Experimental results

Mo (1366 K) by measurement -> thermal conductivity 100 W/(m K)
SiC (polycrystal, β, CVD material) by measurement -> thermal conductivity 300 W/(m K)
CaCO3 (R-3c, calcite, in the basal plane, 83 K) by measurement -> thermal conductivity 18 W/(m K)
Ho0.9Ca0.1CoO3 (573 K) by measurement -> thermal conductivity 0.75 W/(m K)
Ca (298 K) by measurement -> thermal conductivity 196 W/(m K)
Ni0.889Cr0.111 (90 Ni, 10 Cr, taken as weight percent, 293 K) by measurement -> thermal conductivity 17.3 W/(m K)
BeO (ceramic, typical value) by measurement -> thermal conductivity 250 W/(m K)
CaO (Fm-3m, rock salt, 293 K) by measurement -> thermal conductivity 29 W/(m K)
MgO (100% dense, 673 K) by measurement -> thermal conductivity 17 W/(m K)
ZrSiO4 (I41/amd, zircon, 1273 K) by measurement -> thermal conductivity 3.72 W/(m K)
Mg2SiO4 (Pnma, forsterite, Cr4+-doped) by measurement -> thermal conductivity 4.7 W/(m K)
Ge (from smoothed fit to data, 298 K) by measurement -> thermal conductivity 61.413 W/(m K)